By experiment, one obtains for CoI2 (CdI2 type) a melting point of 793 K.
By experiment, one obtains for BaSiO3 a melting point of 1875 K.
By experiment, one obtains for Ta2Si (I4/mcm, C16) a melting point of 2713 K.
By experiment, one obtains for H2 (solid, normal hydrogen (75% ortho), under own vapour pressure) a melting point of 13.96 K.
Measurements on W (polycrystal, 99.95% purity) yield a melting point of 3683 K.
Measurements on H2O (ice, air-saturated water at 101.325 kPa) yield a melting point of 273.15 K.
By experiment, one obtains for RbSb a melting point of 883 K.
By experiment, one obtains for ThO2 (Fm-3m, fluorite, stoichiometric) a melting point of 3651 K.